Values from experiment

## SiC (pn junction diode)
Experimental results
breakdown field: 2.4 MV/cm

## BaTiO3 (amorphous, film)
Experimental results
breakdown field: 2.7 MV/cm

## SiO2 (amorphous, film, thermal oxide grown on polycrystalline Si, poorer quality)
Experimental results
breakdown field: 6 MV/cm

## Al2O3 (ceramic, substrate ceramic, 0.1-0.5 mm thick)
Experimental results
breakdown field: 0.3 MV/cm

## SiO2 (amorphous, fused quartz, approximate, depends on impurities and flaws, 298 K)
Experimental results
breakdown field: 0.08 MV/cm

## Al2O3 (ceramic, commercial substrate, 50 Hz)
Experimental results
breakdown field: 0.15 MV/cm

## ZnS (film, evaporated film)
Experimental results
breakdown field: 1 MV/cm

## SiC (P63mc, 3e+16 carriers per cm³, 6H, n-type, donor density 3e16 cm-3, in the basal plane, 298 K)
Experimental results
breakdown field: 1.7 MV/cm

## Al2O3 (film)
Experimental results
breakdown field: 10 MV/cm

## NaCl (optical-frequency field, bulk, uncertain up to 50%)
Experimental results
breakdown field: 7.3 MV/cm

## SiO2 (amorphous, film, maximum observed, approximate, thermal oxide grown on beta-SiC, about 50-100 nm thick)
Experimental results
breakdown field: 8 MV/cm

## BeO (ceramic, 3.17 mm thick, density 2.85 g/cm3)
Experimental results
breakdown field: 0.118 MV/cm